In the laboratory, ZrSiO4 (I41/amd, zircon, for Si-O) shows a bond length of 1.622 Å.
According to lab measurements, IrSb (P63/mmc, NiAs type, for Ir-Sb) has a bond length of 2.7 Å.
In the laboratory, Mg(H2PO2)2(H2O)6 (for P-O) shows a bond length of 1.52 Å.
In the laboratory, I (orthorhombic, for I-I) shows a bond length of 2.7 Å.
According to lab measurements, ZrCl4 (P2/c, terminal Cl, shortest bond, for Zr-Cl) has a bond length of 2.31 Å.
In the laboratory, AlSb (F-43m, zincblende, for Al-Sb) shows a bond length of 2.64 Å.
In the laboratory, (NH4)2SO4 (Pna21, ferroelectric, N(2)-H(5), low temperature, for N-H) shows a bond length of 1.01 Å.
In the laboratory, NbTe4 (P4cc, average unmodulated substructure, for Nb-Te) shows a bond length of 2.902 Å.
In the laboratory, BN (F-43m, zincblende, for B-N) shows a bond length of 1.5665 Å.
According to lab measurements, Na2Nb4O11 (C2/c, shortest, Nb(3)-O(2), for Nb-O) has a bond length of 1.95 Å.
In the laboratory, Pu5Pt3 (P63/mcm, Mn5Si3 type, for Pt-Pt) shows a bond length of 3.54 Å.
In the laboratory, NbN (δ, for Nb-N) shows a bond length of 2.197 Å.
According to lab measurements, PrCoO3 (perovskite, for Co-O) has a bond length of 1.88 Å.
According to lab measurements, N4S4F4 (shorter of two S-N bonds in ring, for S-N) has a bond length of 1.54 Å.
According to lab measurements, AgNO2 (Imm2, orthorhombic, for Ag-N) has a bond length of 2.304 Å.
According to lab measurements, LiI (for Li-I) has a bond length of 3.03 Å.
In the laboratory, CoIn3 (P-4n2, CoGa3 type, shortest, for Co-In) shows a bond length of 2.59 Å.
According to lab measurements, NH4Cl (CsCl type, ammonium to halide ion distance, for N-Cl) has a bond length of 3.347 Å.
According to lab measurements, KBr (Fm-3m, rock-salt, for K-Br, 288 K) has a bond length of 3.293 Å.
According to lab measurements, Cs3MnCl5 (I4/mcm, Cs3CoCl5 type, for Mn-Cl) has a bond length of 2.347 Å.
According to lab measurements, Be (hexagonal, to closest atom out of basal plane, for Be-Be) has a bond length of 2.23 Å.
According to lab measurements, BaNi9P5 (P63/mmc, for Ba-Ni) has a bond length of 3.49 Å.
In the laboratory, SnPO3F (one of three inequivalent P-O bonds, for P-O) shows a bond length of 1.48 Å.
In the laboratory, GaSb (F-43m, zincblende, for Ga-Sb) shows a bond length of 2.63 Å.